What is the bandgap of CePt2In7? It has none, as it is a metal.

CePtSi2 has no bandgap: it is a metal.